Reported measurements

## Ba2NaNb5O15 (constant stress (free), along a, 296 K)
Experimental results
static permittivity: 235

## C (Fd-3m, diamond, microwave or radio frequency)
Experimental results
static permittivity: 5.7